Values from experiment

Mg (P63/mmc, hcp, in the basal plane, 293 K) | lab-measured | resistivity 4.5 μΩ cm
Ba3FeN3 (approximate value, bad metal, 300 K) | lab-measured | resistivity 10000 μΩ cm